The band-gap energy is 6.0 eV for calcium diiodide (CaI2) and 1.32 eV for TeI (α).